PbGa₂S₄ (Eg = 2.38 eV) is a semiconductor. Ga0.5In0.5As is a semiconductor with a gap of about 0.72 eV.